{"formula": "Cu2.5Ta4O12 (Pm-3, polycrystal, cubic A-site-deficient perovskite, quenched from 1025 C in air, unspecified oxygen excess)", "source": "experimental", "unit cell": "a = 7.527 Å"}
{"formula": "Mg1.75SiH0.5O4 (hydrous wadsleyite, 298 K)", "source": "experimental", "unit cell": "a = 5.663 Å, b = 11.546 Å, c = 8.247 Å"}
{"formula": "Al8Si6Mg3Fe (P-62m)", "source": "experimental", "unit cell": "a = 6.63 Å"}
{"formula": "VC (293 K)", "source": "experimental", "unit cell": "a = 4.182 Å"}
{"formula": "KH2PO5", "source": "experimental", "unit cell": "a = 4.67 Å, b = 5.49 Å, c = 8.43 Å"}
{"formula": "LaSb (Fm-3m, rock salt)", "source": "experimental", "unit cell": "a = 6.49 Å"}
{"formula": "EuAuAs (P63/mmc, powder, Ni2In type)", "source": "experimental", "unit cell": "a = 4.445 Å, c = 8.285 Å"}
{"formula": "NiP2 (powder, PdP2 type, mC12, C-centred setting)", "source": "experimental", "unit cell": "a = 6.366 Å, b = 5.615 Å, c = 6.072 Å"}
{"formula": "YBa2Cu3O6 (tetragonal, fresh sample, oxygen content estimated from cell)", "source": "experimental", "unit cell": "a = 3.858 Å, c = 11.83 Å"}
{"formula": "CdMo6Se8 (R-3, rhombohedral, hexagonal axes)", "source": "experimental", "unit cell": "a = 9.78 Å, c = 11.19 Å"}
{"formula": "Gd1.5Pr1.5Ga0.6Fe4.4O12 (Ia-3d, garnet)", "source": "experimental", "unit cell": "a = 12.544 Å"}
{"formula": "YFe11TiN0.8 (I4/mmm, ThMn12 type)", "source": "experimental", "unit cell": "c = 4.81 Å"}
{"formula": "Tl0.5Pb0.5Sr2CaCu2O7", "source": "experimental", "unit cell": "c = 12.094 Å"}
{"formula": "CeC2 (I4/mmm, tetragonal, larger face-centred tetragonal cell)", "source": "experimental", "unit cell": "a = 5.49 Å, c = 6.49 Å"}
{"formula": "K4GeP4S12 (monoclinic)", "source": "experimental", "unit cell": "a = 12.169 Å, b = 7.838 Å, c = 23.185 Å"}
{"formula": "PdH (Fm-3m, NaCl type, approximate value)", "source": "experimental", "unit cell": "a = 4.1 Å"}
{"formula": "V4O7 (triclinic Magnéli phase, triclinic cell, A-1 setting, 298 K)", "source": "experimental", "unit cell": "a = 5.509 Å, b = 7.008 Å, c = 12.258 Å"}
{"formula": "Sn (cubic form)", "source": "experimental", "unit cell": "a = 6.491 Å"}
{"formula": "EuCo2Ga3 (BaZn5 type)", "source": "experimental", "unit cell": "a = 10.126 Å, b = 7.691 Å, c = 5.191 Å"}
{"formula": "K6Sn2Se6 (monoclinic, 203 K)", "source": "experimental", "unit cell": "a = 9.056 Å, b = 12.774 Å, c = 8.887 Å"}
{"formula": "Au3Sb4Y3 (I-43d)", "source": "experimental", "unit cell": "a = 9.818 Å"}
{"formula": "ZrAu2 (I4/mmm, MoSi2 type)", "source": "experimental", "unit cell": "a = 3.53 Å"}
{"formula": "GdFeAsO0.75F0.25 (P4/nmm, ZrCuSiAs type)", "source": "experimental", "unit cell": "a = 3.915 Å, c = 8.457 Å"}
{"formula": "Gd2PbS4 (cubic)", "source": "experimental", "unit cell": "a = 8.522 Å"}